Measured properties

NH4H2PO4 (at 1500 nm, along c) | experimental | refractive index 1.461
CaPd(CN)4(H2O)5 (at 646 nm, orthorhombic, greatest principal value) | experimental | refractive index 1.632
PbS2O6(H2O)4 (at 589 nm, trigonal, in the basal plane) | experimental | refractive index 1.635
Mg(OH)2 (at 589 nm, brucite, along c) | experimental | refractive index 1.58